## H2SeO4(H2O)1 (298 K)
Experimental results
formation enthalpy: -201 kcal/mol

## CrBr2 (monoclinic, 298 K)
Experimental results
formation enthalpy: -72 kcal/mol

## CuSO4(NH3) (298 K)
Experimental results
formation enthalpy: -218 kcal/mol

## CdSeO3 (298 K)
Experimental results
formation enthalpy: -138 kcal/mol

## BiOCl (298 K)
Experimental results
formation enthalpy: -88 kcal/mol

## TaSi2 (298 K)
Experimental results
formation enthalpy: -28 kcal/mol

## NaF (298 K)
Experimental results
formation enthalpy: -136 kcal/mol

## NiAl3 (298 K)
Experimental results
formation enthalpy: -36 kcal/mol

## HgI2 (α, 298 K)
Experimental results
formation enthalpy: -25 kcal/mol

## MnFe2O4 (Fd-3m, spinel, 298 K)
Experimental results
formation enthalpy: -293 kcal/mol

## AuSe (α, 298 K)
Experimental results
formation enthalpy: -1.9 kcal/mol

## CdSO4 (298 K)
Experimental results
formation enthalpy: -222 kcal/mol

## Pr(NO3)3(H2O)6 (298 K)
Experimental results
formation enthalpy: -731 kcal/mol

## ThOCl2 (298 K)
Experimental results
formation enthalpy: -296 kcal/mol

## YN (298 K)
Experimental results
formation enthalpy: -71 kcal/mol

## CoSO4 (298 K)
Experimental results
formation enthalpy: -208 kcal/mol

## Cs2UO4
Experimental results
formation enthalpy: -459 kcal/mol

## SiC (298 K)
Experimental results
formation enthalpy: -18 kcal/mol

## Fe2B (298 K)
Experimental results
formation enthalpy: -17 kcal/mol

## NaNO3 (298 K)
Experimental results
formation enthalpy: -112 kcal/mol

## In2Se3 (298 K)
Experimental results
formation enthalpy: -78 kcal/mol

## Li2CO3 (298 K)
Experimental results
formation enthalpy: -293 kcal/mol

## Ba3N2 (298 K)
Experimental results
formation enthalpy: -91 kcal/mol

## SO3 (γ)
Experimental results
formation enthalpy: -106 kcal/mol